As measured, Co(CN)2 (298 K) is found to have a density of 1.872 g/cm³.

N2 (solid, solid nitrogen) was studied experimentally, and its density equals 1.0265 g/cm³.

MoBe12 (body-centered tetragonal) was studied experimentally, and its density equals 3.03 g/cm³.

As measured, ZnS (sphalerite, natural, 298 K) is found to have a density of 4.103 g/cm³.

As measured, TlOH (298 K) is found to have a density of 7.44 g/cm³.

As measured, Ac2S3 (cubic Ce2S3 type, X-ray density from lattice constants) is found to have a density of 6.75 g/cm³.

As measured, Na2Fe5Si8O22(OH)2 (riebeckite, specific gravity of mineral) is found to have a density of 3.4 g/cm³.

Cs3Ag2Ba(CNS)7 was studied experimentally, and its density equals 3.03 g/cm³.

As measured, Na2CrO4(H2O)10 (monoclinic) is found to have a density of 1.48 g/cm³.

As measured, CaV6O16(H2O)9 (metahewettite) is found to have a density of 2.511 g/cm³.

As measured, Pb10Zn(CrO4)6(SiO4)2F2 (P1, hemihedrite, measured specific gravity) is found to have a density of 6.42 g/cm³.

Sn2SbS2I3 (orthorhombic) was studied experimentally, and its density equals 5.44 g/cm³.

As measured, Pb2V3Se5O18 (orthorhombic, from X-ray cell) is found to have a density of 5.03 g/cm³.

As measured, Pu2O3 (cubic) is found to have a density of 10.2 g/cm³.

As measured, BaBa0.5Ta0.5O2.75 (perovskite, X-ray density) is found to have a density of 6.89 g/cm³.

Mg0.98Fe0.02SiO3 (enstatite, natural, 298 K) was studied experimentally, and its density equals 3.209 g/cm³.

Yb2(SO4)3 (sample not very pure, 296 K) was studied experimentally, and its density equals 3.964 g/cm³.

As measured, EuO is found to have a density of 8.21 g/cm³.

Sn (pure, from specific gravity) was studied experimentally, and its density equals 7.29 g/cm³.

As measured, Yb2Ni17 (from lattice constants) is found to have a density of 9.369 g/cm³.

As measured, Cu1.3Mo6S8 (rhombohedral Chevrel phase) is found to have a density of 5.64 g/cm³.

As measured, SiO2 (Fd-3m, β-cristobalite, 678 K) is found to have a density of 2.1944 g/cm³.

Mn (printed as specific gravity) was studied experimentally, and its density equals 7.3 g/cm³.

As measured, GdScO3 (perovskite, from unit-cell volume) is found to have a density of 6.638 g/cm³.

As measured, AlPO4 (berlinite (trigonal)) is found to have a density of 2.64 g/cm³.

As measured, (NH4)2PtCl4 (P4/mmm, tetragonal) is found to have a density of 2.936 g/cm³.

As measured, BeO (P63mc, bromellite, wurtzite type) is found to have a density of 3.017 g/cm³.

LuSBr (Pmmn, FeOCl type) was studied experimentally, and its density equals 5.67 g/cm³.

PdCl2 (291 K) was studied experimentally, and its density equals 4 g/cm³.

As measured, FeS (troilite) is found to have a density of 4.74 g/cm³.

Fe2O3 (298 K) was studied experimentally, and its density equals 5.27 g/cm³.

Cu (initial density of shock-wave samples) was studied experimentally, and its density equals 8.93 g/cm³.